By experiment, one obtains for TiO2 (I41/amd, powder, anatase, mean index of pigment) a refractive index of 2.55.

By experiment, one obtains for Ba(NH2SO3)2 (at 589 nm, middle principal value) a refractive index of 1.599.

By experiment, one obtains for Cu(UO2)2(PO4)2(H2O)8 (at 589 nm, in the basal plane) a refractive index of 1.61.

Measurements on Li2CO3 (C2/c, at 589 nm, monoclinic, least principal value) yield a refractive index of 1.428.

Measurements on RbAlSi3O8 (at 589 nm, feldspar, sanidine-like, greatest principal value) yield a refractive index of 1.529.

Measurements on SiO2 (amorphous, silica glass) yield a refractive index of 1.45.

Measurements on NaH2PO4(H2O)2 (single value) yield a refractive index of 1.4629.

By experiment, one obtains for RhCs(SO4)2(H2O)12 (at 589 nm, 298 K) a refractive index of 1.5077.

Measurements on Na3MgCl(CO3)2 (Fd-3, at 589 nm, northupite, natural crystals) yield a refractive index of 1.5144.

By experiment, one obtains for GeO2 (at 589 nm, quartz type (hexagonal), in the basal plane) a refractive index of 1.695.

Measurements on CdS (at 10000 nm, hexagonal, along c, 300 K) yield a refractive index of 2.245.

Measurements on Mg2SiO4 (at 589 nm, forsterite, synthetic, least principal value) yield a refractive index of 1.635.

By experiment, one obtains for (UO3)6(SO3)(H2O)10 (at 589 nm, β-uranopilite, middle principal value) a refractive index of 1.76.

Measurements on BaTiO3 (uniaxial form, typical value, along c) yield a refractive index of 2.364.

By experiment, one obtains for MgF2 (293 K) a refractive index of 1.378.

By experiment, one obtains for Be4Si2O7(OH)2 (Cmc21, at 589 nm, bertrandite, middle principal value) a refractive index of 1.605.

Measurements on NaFe9(PO4)6(OH)10(H2O)5 (at 589 nm, kidwellite, least principal value) yield a refractive index of 1.787.

Measurements on Nb2O5 (amorphous, film, at 600 nm, sol-gel film, 64 nm thick, no template) yield a refractive index of 2.18.

Measurements on SrCl2(H2O)2 (C2/c, at 589 nm, monoclinic, least principal value) yield a refractive index of 1.5942.

By experiment, one obtains for As2S3 (amorphous, at 3000 nm) a refractive index of 2.4168.

Measurements on Al2O3 (at 60132 nm, sapphire, in the basal plane) yield a refractive index of 3.1921.

Measurements on Al2(PO4)(VO4)(H2O)8 (P2/m, at 589 nm, schoderite, greatest principal value) yield a refractive index of 1.566.

Measurements on P2O5 (at 589 nm, hexagonal, along c) yield a refractive index of 1.471.

Measurements on BaTiO3 (average index, visible) yield a refractive index of 2.4.